Task: give the experimental result for V (bcc, for V, 1823 to 2147 K).
Answer: activation energy of diffusion 372.4 kJ/mol

Q: What activation energy of diffusion has been measured for Cr (for Fe, 1518 to 1686 K)?
A: 332 kJ/mol.

Task: give the experimental result for Ti (β, bcc, low-temperature term of two-exponential fit, for Ti).
Answer: activation energy of diffusion 130 kJ/mol

Q: What activation energy of diffusion has been measured for Zr (α, for Ag, along c, 1063 to 1118 K)?
A: 173.8 kJ/mol.

Task: give the experimental result for NbO2 (P42/mnm, rutile, representative literature value, for O).
Answer: activation energy of diffusion 200 kJ/mol

Task: give the experimental result for Pu0.3Zr0.7 (intrinsic diffusion in alloy, for Zr).
Answer: activation energy of diffusion 205.3 kJ/mol

Task: give the experimental result for Cu2O (singly charged copper vacancy term of two-term fit, pO2^(1/8) dependence, for Cu).
Answer: activation energy of diffusion 101.5 kJ/mol

Task: give the experimental result for Ni (polycrystal, for C, 873 to 1673 K).
Answer: activation energy of diffusion 137.3 kJ/mol

Q: What activation energy of diffusion has been measured for Hf (polycrystal, β, for Hf, 2068 to 2268 K)?
A: 162 kJ/mol.

Q: What activation energy of diffusion has been measured for Fe0.8185Mn0.1815 (polycrystal, for Mn, 983 to 1573 K)?
A: 261.7 kJ/mol.

Task: give the experimental result for Cu (for Fe, 733 to 1343 K).
Answer: activation energy of diffusion 217.7 kJ/mol

Q: What activation energy of diffusion has been measured for Sn (β, for Sn, 433 to 499 K)?
A: 105.1 kJ/mol.

Task: give the experimental result for Au (fcc, for Ag).
Answer: activation energy of diffusion 154.66 kJ/mol